When Al2O3 (R-3c, α, sapphire, along c) is measured, the Knoop hardness is 1800 kgf/mm².
When SiO2 (quartz) is measured, the Knoop hardness is 840 kgf/mm².
When LiF (Fm-3m, (001) face, rocksalt, along [110]) is measured, the Knoop hardness is 103 kgf/mm².
Researchers measured HfN (film, activated reactive evaporation coating on stainless steel, deposited at 550 C) and found that its Knoop hardness is 2320 kgf/mm².
When Al2O3 (R-3c, ruby, doped with 1.6e19 cm-3 Cr3+, 300 K) is measured, the Knoop hardness is 2100 kgf/mm².
When ZrB2 is measured, the Knoop hardness is 1550 kgf/mm².
When Y2O3 (ceramic, cubic, doped with 0.5 m% ThO2, 25 g load, within grains, density 4.90 g/cm3) is measured, the Knoop hardness is 515 kgf/mm².
Researchers measured CaSO4(H2O)2 (gypsum) and found that its Knoop hardness is 40 kgf/mm².